Values from experiment

formula & method & refractive index \\
\hline
SmF3 (at 589 nm, least principal value) & experiment & 1.6 \\
KCl (at 488 nm, 298 K) & experiment & 1.5 \\
Y2SiO5 (monoclinic C2/c, along c) & experiment & 1.8 \\
KTiMn2Fe2(PO4)4(OH)3(H2O)15 (at 589 nm, matveevite, least principal value) & experiment & 1.6 \\
CaFeSi2O6 (at 589 nm, hedenbergite, least principal value) & experiment & 1.7 \\
FeTa2O6 (P42/mnm, at 671 nm, tapiolite, natural mineral, in the basal plane) & experiment & 2.3 \\
(NH4)3UO2F5 (at 589 nm, along c) & experiment & 1.5 \\
AgGaSe2 (at 1060 nm, in the basal plane, 293 K) & experiment & 2.7 \\
MgAl2O4 (at 589 nm, spinel) & experiment & 1.7 \\
MgF2 (film, at 550 nm, approximate value) & experiment & 1.4 \\
ZnS (film, nominal value for optical coatings) & experiment & 2.4 \\
SiO2 (amorphous, film, dip-coated film from alcoholic solution) & experiment & 1.4 \\
GaP (at 194 nm) & experiment & 1.7 \\
Al2(PO4)(OH)3 (C2/m, at 589 nm, augelite, middle principal value) & experiment & 1.6 \\
Co(NH3)6(Co(NH3)2(NO2)4)3 (greatest principal value) & experiment & 1.8 \\
BaB2O4 (at 500 nm, beta, along c, 298 K) & experiment & 1.6 \\